As measured, Al2O3 (sapphire, 150 K) is found to have a thermal conductivity of 150 W/(m K). As measured, Pt (face-centered cubic) is found to have a thermal conductivity of 73.6 W/(m K). Fe was studied experimentally, and its thermal conductivity equals 75.6 W/(m K). TiC (298 K) was studied experimentally, and its thermal conductivity equals 17.1 W/(m K). S (amorphous, 200 K) was studied experimentally, and its thermal conductivity equals 0.18 W/(m K). As measured, Sb (773 K) is found to have a thermal conductivity of 20.1 W/(m K). As measured, Ag (298 K) is found to have a thermal conductivity of 421 W/(m K). As measured, Er (polycrystal, 1000 K) is found to have a thermal conductivity of 16 W/(m K). Bi0.368Sb0.632 (273 K) was studied experimentally, and its thermal conductivity equals 8.327 W/(m K). As measured, Ni0.78Cr0.22 (nominal binary alloy, composition converted from weight %, 293 K) is found to have a thermal conductivity of 12.5 W/(m K). Ni (Fm-3m, 500 K) was studied experimentally, and its thermal conductivity equals 72.1 W/(m K). Ba8Al14Si31 (1e+21 carriers per cm³, 400 K) was studied experimentally, and its thermal conductivity equals 2.7 W/(m K). Cu0.706Zn0.294 (wrought, 273 to 373 K) was studied experimentally, and its thermal conductivity equals 120 W/(m K). Cu0.706Zn0.294 (composition converted from wt%, 293 K) was studied experimentally, and its thermal conductivity equals 109 W/(m K). Al (373 K) was studied experimentally, and its thermal conductivity equals 234 W/(m K). As measured, Al2O3 (1200 K) is found to have a thermal conductivity of 7 W/(m K). Cu (600 K) was studied experimentally, and its thermal conductivity equals 379 W/(m K). CaO (373 K) was studied experimentally, and its thermal conductivity equals 15.5 W/(m K). Nb (total, at twice the Debye temperature) was studied experimentally, and its thermal conductivity equals 55 W/(m K). SiO2 (quartz, along c, 473 K) was studied experimentally, and its thermal conductivity equals 6.28 W/(m K). As measured, Fe (1473 K) is found to have a thermal conductivity of 31.6 W/(m K). SiC (film, 3C, LPCVD thin film membrane, approximate, maximum value, 353 K) was studied experimentally, and its thermal conductivity equals 73 W/(m K). As measured, Fe (100 K) is found to have a thermal conductivity of 132 W/(m K). As measured, Li (293 K) is found to have a thermal conductivity of 77.4 W/(m K). Ge (600 K) was studied experimentally, and its thermal conductivity equals 27.3 W/(m K). U0.80Pu0.20O2 (1000 K) was studied experimentally, and its thermal conductivity equals 3.73 W/(m K). Zr0.972Nb0.028B2 (ceramic, hot-pressed, fully dense, 0.5 wt% C sintering aid, 298 K) was studied experimentally, and its thermal conductivity equals 74 W/(m K). PbTe (6e+18 carriers per cm³, n-type, 273 K) was studied experimentally, and its thermal conductivity equals 2.3 W/(m K). As measured, Nd2Zr2O7 (Fd-3m, ceramic, pyrochlore, 1073 K) is found to have a thermal conductivity of 1.25 W/(m K). MgO (ceramic, rough value, 373 K) was studied experimentally, and its thermal conductivity equals 36 W/(m K). As measured, U0.8Pu0.2O2 (1523 K) is found to have a thermal conductivity of 2.6 W/(m K). SiO2 (quartz, in the basal plane, 273.2 K) was studied experimentally, and its thermal conductivity equals 6.85 W/(m K).